Task: give the experimental result for W2CoB2 (W2CoB2 type (oI10)).
Answer: unit cell a = 7.075 Å, b = 4.561 Å, c = 3.177 Å

Q: What unit cell has been measured for Rb2Mn3S4 (orthorhombic, Cs2Mn3S4 type)?
A: b = 11.21 Å, c = 13.66 Å.

Q: What unit cell has been measured for Pb6Bi2S9 (aschamalmite)?
A: a = 13.71 Å, b = 4.09 Å, c = 31.43 Å.

Q: What unit cell has been measured for ZrO2 (P42/nmc, powder, tetragonal, in oxidized Zr(Cr0.15Fe0.85)2 powder, 298 K)?
A: a = 3.572 Å, c = 5.192 Å.

Task: give the experimental result for K2Sn3S7 (orthorhombic subcell).
Answer: unit cell a = 3.683 Å, b = 25.888 Å, c = 16.816 Å

Q: What unit cell has been measured for Na2S(H2O)9 (P4122, tetragonal)?
A: a = 9.331 Å, c = 12.85 Å.

Q: What unit cell has been measured for BaCdGeS4 (orthorhombic, setting with a > b)?
A: a = 21.69 Å, b = 21.25 Å, c = 12.78 Å.

Task: give the experimental result for AlN (P63mc, film, wurtzite, in-plane compressively strained MBE film on 6H-SiC).
Answer: unit cell c = 4.985 Å

Q: What unit cell has been measured for RbCd(NO2)3 (perovskite)?
A: a = 5.38 Å.

Task: give the experimental result for PbBi2S4 (galenobismutite).
Answer: unit cell a = 11.74 Å, b = 14.55 Å, c = 4.08 Å

Q: What unit cell has been measured for Ca3Hg2 (P4/mbm, U3Si2 type)?
A: a = 8.476 Å, c = 4.197 Å.

Q: What unit cell has been measured for Pu (γ, oF8, above 235 °C)?
A: a = 3.159 Å, b = 5.768 Å, c = 10.162 Å.

Q: What unit cell has been measured for YBa2Cu2.88Al0.12O7 (nominal O7, oxygen content not determined)?
A: a = 3.855 Å, b = 3.859 Å, c = 11.684 Å.

Q: What unit cell has been measured for Tl3PO4 (P63)?
A: a = 8.369 Å, c = 5.111 Å.

Task: give the experimental result for Ba3BiO3Cl3.
Answer: unit cell a = 7.049 Å, b = 11.994 Å, c = 12.089 Å

Q: What unit cell has been measured for KFeSi3O8 (Fe-microcline)?
A: a = 8.68 Å, b = 13.1 Å, c = 7.34 Å.